Measured properties

- Y3Al5O12 (Ia-3d, garnet, lightly Cr4+-doped): melting point (lab-measured) 1930 °C